The band gap is 0 eV for La2IOs2, 1.5 eV for LaZnPO, 0 eV for LaPdSi3 and 5.3 eV for LaBr3.